Zn (3d, for Zn) | measured | core-level binding energy 10.2 eV
AuSe (amorphous, Au 4f, Au+ state, disordered AuSe dried from solution, for Au) | measured | core-level binding energy 85.4 eV
Ag2O (3d5/2, for Ag) | measured | core-level binding energy 367.4 eV
Pb (4p1/2, for Pb) | measured | core-level binding energy 761.9 eV